formula	magnetic order (experimental)
Er3Fe5O12 (garnet, non-collinear)	ferrimagnetic
Cs2AgF4	ferromagnetic
Mn3N2 (η)	antiferromagnetic
AgF2 (Pbca, α, spins canted along c, weak net moment)	antiferromagnetic
BiMn2O5 (orthorhombic)	antiferromagnetic
CeNi2As2 (LT)	antiferromagnetic
Zn0.98Fe0.02O (from room-temperature hysteresis, very weak magnetisation, 298 K)	ferromagnetic
KCuF3 (tetragonal distorted perovskite, one-dimensional antiferromagnet)	antiferromagnetic
CePt3Si (P4mm, tetragonal, coexists with superconductivity)	antiferromagnetic
NiF2 (tetragonal, canted)	antiferromagnetic
Co3B2O6	antiferromagnetic
La(Fe0.88Si0.12)13	ferromagnetic
UCu2Ge2 (I4/mmm)	ferromagnetic
K2CuF4 (easy-plane, quasi-two-dimensional)	ferromagnetic
ZnCr2O4 (Fd-3m, spinel, bulk)	antiferromagnetic
Er (conical)	ferromagnetic
NdFe2Si2 (I4/mmm, CeAl2Si2 type)	antiferromagnetic
PrCuSi (P6/mmm, AlB2 type)	ferromagnetic
CePdSn (Pnma, TiNiSi type)	antiferromagnetic
HoFe3(BO3)4 (P3121, easy-plane below 39 K, easy-axis below 5 K)	antiferromagnetic
K3Fe5F15 (Pba2, uncompensated antiferromagnetic arrangement, net moment along b)	ferrimagnetic
DyVO4 (zircon type, orthorhombically distorted below 14 K)	antiferromagnetic
UPt3 (preliminary, small-moment order)	antiferromagnetic
HoMo6S8 (sinusoidally modulated state just below the transition)	ferromagnetic
NiMn (fct)	antiferromagnetic
CeSi1.71 (orthorhombic)	ferromagnetic
CeSb0.29Te0.71 (Fm-3m, rocksalt)	antiferromagnetic
LuFeO3 (orthoferrite, canted, weak ferromagnet, 298 K)	antiferromagnetic
ErBa2Cu3O7 (oxygen content 7-δ, δ not stated; Er moments order)	antiferromagnetic
Fe3GaTe2	ferromagnetic
CoI2 (P-3m1, Cd(OH)2 type)	antiferromagnetic
EuSn3	antiferromagnetic